{"formula": "KH2PO4", "source": "measured", "spontaneous polarisation [μC/cm²]": 5.3}
{"formula": "Sr0.25Ba0.75Nb2O6 (tetragonal, along c, 298 K)", "source": "measured", "spontaneous polarisation [μC/cm²]": 25}
{"formula": "CuInP2S6 (monoclinic layered, bulk crystal, out-of-plane polarisation, 298 K)", "source": "measured", "spontaneous polarisation [μC/cm²]": 3}
{"formula": "Ba0.5Sr0.5Nb2O6 (along c, 298 K)", "source": "measured", "spontaneous polarisation [μC/cm²]": 25}